Reported measurements

In the laboratory, BiFeO3 (rhombohedral perovskite) shows a spontaneous polarisation of 100 μC/cm².
According to lab measurements, Ba2NaNb5O15 (along c, 298 K) has a spontaneous polarisation of 40 μC/cm².
According to lab measurements, CaMn7O12 (R-3, rhombohedral, maximum, magnetically induced, along c) has a spontaneous polarisation of 0.29 μC/cm².
According to lab measurements, Zn0.94Li0.06O (P63mc, ceramic, wurtzite, corrected for preferred orientation of ceramic, along c) has a spontaneous polarisation of 0.9 μC/cm².
In the laboratory, SbSI (maximum) shows a spontaneous polarisation of 25 μC/cm².
According to lab measurements, BiFeO3 (R3c, approximate, pseudocubic direction, film and single crystal, along [111], 298 K) has a spontaneous polarisation of 100 μC/cm².
In the laboratory, BaTiO3 (remanent polarisation of single-domain crystal, approximate) shows a spontaneous polarisation of 27 μC/cm².
According to lab measurements, BaTiO3 (perovskite, maximum spontaneous polarisation, 298 K) has a spontaneous polarisation of 26 μC/cm².
In the laboratory, K0.44Na0.52Li0.04Nb0.84Ta0.10Sb0.06O3 (film, doped with 1 mol% Mn, epitaxial 400 nm film on SrRuO3/SrTiO3, along [001]) shows a spontaneous polarisation of 10 μC/cm².
According to lab measurements, LiNbO3 (maximum (low-temperature saturation) value) has a spontaneous polarisation of 71 μC/cm².
According to lab measurements, BaNb1.5Zr0.25O5.25 (orthorhombic (pseudo-tetragonal), 298 K) has a spontaneous polarisation of 15 μC/cm².
In the laboratory, BaZr0.25Nb1.5O5.25 (tungsten bronze type) shows a spontaneous polarisation of 18 μC/cm².